Take the band gap of Li₂ZnGeS₄ to be 4.07 eV.

The band gap in zinc silicon phosphide (ZnSiP₂) amounts to around 2.1 eV.